Laboratory data

SiO2 (quartz) was studied experimentally, and its elastic constant C13 equals 12 GPa.
Ba2NaNb5O15 (orthorhombic, constant electric field) was studied experimentally, and its elastic constant C13 equals 50 GPa.